Measured properties

Task: give the experimental result for ClO2 (solid, triple point).
Answer: melting point -59 °C